Reported measurements

Experiment gives Pb0.986La0.014Zn0.1Sb0.2Zr0.336Ti0.364O3 (ceramic, tetragonal perovskite, sintered at 1200 C) a unit cell of a = 4.035 Å, c = 4.071 Å.
Experiment gives MgTi2O5 (pseudobrookite, Cmcm setting, 1293 K) a unit cell of a = 3.753 Å, b = 9.842 Å, c = 10.145 Å.
Experiment gives BaCa2La5Y5O18 (P63, M3Ln10O18 type) a unit cell of a = 18 Å, c = 3.446 Å.
Experiments find that Mg17Al12 (I-43m, α-Mn type (A12)) has a unit cell of a = 10.6 Å.